Values from experiment

Task: give the experimental result for InP (F-43m, sphalerite).
Answer: temperature slope of the gap -0.42 meV/K

Task: give the experimental result for SiC (P63mc, 6H, indirect gap).
Answer: temperature slope of the gap -0.33 meV/K

Task: give the experimental result for GaP (optical gap).
Answer: temperature slope of the gap -0.55 meV/K